Experimental results

CaSr(VO3)2(OH)2(H2O) (metadelrioite, measured specific gravity) by measurement -> density 4.3 g/cm³
Al2Si2O5(OH)4 (298 K) by measurement -> density 2.6 g/cm³
InP by measurement -> density 4.8 g/cm³
C60 (powder, fullerene C60) by measurement -> density 1.6 g/cm³
Na4AlBeSi4O12Cl (tugtupite) by measurement -> density 2.4 g/cm³
TiNi2Sn (Fm-3m, powder, AlCu2Mn type) by measurement -> density 8.3 g/cm³
YbBa2ZrO5.5 (Fm-3m) by measurement -> density 7 g/cm³
Tm2Pb3Sn3S12 (orthorhombic, calculated from X-ray cell) by measurement -> density 6.3 g/cm³
Mg0.8Fe0.2SiO3 (Pbca, orthorhombic pyroxene, 298 K) by measurement -> density 3.4 g/cm³
Na6Ca(CO3)(AlSiO4)6(H2O)2 (cancrinite) by measurement -> density 2.5 g/cm³
LaTe3 (Cmcm, orthorhombic (pseudotetragonal)) by measurement -> density 6.9 g/cm³
UZr2 by measurement -> density 10 g/cm³
Pb3SO6 (β, monoclinic) by measurement -> density 7.6 g/cm³
Al2SiO5 (kyanite, printed as specific gravity) by measurement -> density 3.6 g/cm³
Mg6Al2Si7O22(OH)2 (gedrite) by measurement -> density 3 g/cm³
CrO2 (P42/mnm, rutile) by measurement -> density 4.9 g/cm³
Al2(PO4)(SO4)(OH)(H2O)9 (sanjuanite, triclinic, calculated from triclinic X-ray cell) by measurement -> density 2 g/cm³
Ho (hcp) by measurement -> density 8.8 g/cm³
ZrP (β) by measurement -> density 5.6 g/cm³
MoCl2 (Cmce) by measurement -> density 3.7 g/cm³
KI (cubic) by measurement -> density 3.1 g/cm³
Mn22.6Si5.4C4 (P1, triclinic Mn8Si2C) by measurement -> density 6.7 g/cm³
CaBr2(H2O)6 by measurement -> density 2.3 g/cm³
MnFe2(PO4)2(OH)2(H2O)4 (P21/c, earlshannonite) by measurement -> density 2.9 g/cm³
Na (hcp, 5 K) by measurement -> density 1 g/cm³
Na3AlF6 (cryolite) by measurement -> density 2.9 g/cm³
Ni(ReO4)2(H2O)4 by measurement -> density 4 g/cm³
GeSn3Sb2Te7 (cubic, quenched metastable high-temperature phase) by measurement -> density 6.3 g/cm³
Au (pure, cast, from specific gravity) by measurement -> density 19 g/cm³
TiO2 (fully dense) by measurement -> density 4.2 g/cm³
GaGeTe (rhombohedral, directly measured, below X-ray density) by measurement -> density 5.3 g/cm³
PbS2O6(H2O)4 by measurement -> density 3.2 g/cm³